Experimental results

composition	density (measured) [g/cm³]
MgSO4(H2O)7 (293 K)	1.687
MnSi	5.826
Fe (298 K)	7.92
AgBi3S5	6.8
Cd3(PO4)2 (P21/c)	5.17
Gd3Fe5O12 (Ia-3d, garnet)	6.436
Fe3V7O16 (P63mc, nolanite)	4.69
BaF2 (Fm-3m, CaF2 type)	4.893
BN (hexagonal, theoretical density from lattice constants)	2.27
P (white (yellow) phosphorus, 293 K)	1.82
Se (amorphous, film, 298 K)	4.25
Zn3Al3(OH)13SO4(H2O)2 (zincaluminite)	2.26
Zn1.2Ti0.15Zr0.05Fe1.6O4 (α)	5.24
MoTe2 (P21/m, β, monoclinic)	7.67
ZnTe	5.6
ZnS (polycrystal, CVD, multispectral grade)	4.09